Values from experiment

As measured, UO2 (Fm-3m, CaF2 type, 373 K) is found to have a thermal conductivity of 7.8 W/(m K).
As measured, Zn (673 K) is found to have a thermal conductivity of 93.04 W/(m K).